Values from experiment

Researchers measured N2H6FeF5 (powder, for Fe, 300 K) and found that its quadrupole splitting is 0.42 mm/s.
When Na2Fe(CN)5(H2O) (for Fe, 298 K) is measured, the quadrupole splitting is 1.8 mm/s.
Researchers measured AlFeF5(H2O)2 (Fe2+, single-site fit, for Fe, 80 K) and found that its quadrupole splitting is 3 mm/s.
When Mg1.678Fe0.273Mn0.016Ca0.021Ti0.001Cr0.018Si1.982Al0.012O6 (orthopyroxene, Fe2+ at M1 site, for Fe, 80 K) is measured, the quadrupole splitting is 2.6 mm/s.
Researchers measured Na2TeO3 (for Te) and found that its quadrupole splitting is 5.9 mm/s.
Researchers measured BaFe10Mn2O19 (hexaferrite, 2b site, for Fe, 80 K) and found that its quadrupole splitting is 1.8 mm/s.
Researchers measured Fe1.6SiO4 (olivine, octahedral Fe3+, for Fe, 290 K) and found that its quadrupole splitting is 0.91 mm/s.
Researchers measured Fe2O3 (R-3c, hematite, weakly ferromagnetic state, for Fe, 4.2 K) and found that its quadrupole splitting is 0.2 mm/s.